{"formula": "Al (polycrystal, 99% purity)", "source": "measured", "shear modulus [GPa]": 25}
{"formula": "Al2O3 (polycrystal average from single-crystal values, 298 K)", "source": "measured", "shear modulus [GPa]": 163}
{"formula": "Re (hcp, 293 K)", "source": "measured", "shear modulus [GPa]": 179}
{"formula": "Ru (298 K)", "source": "measured", "shear modulus [GPa]": 175}
{"formula": "SiO2 (α-quartz)", "source": "measured", "shear modulus [GPa]": 44}
{"formula": "MnO (polycrystal, 298 K)", "source": "measured", "shear modulus [GPa]": 67}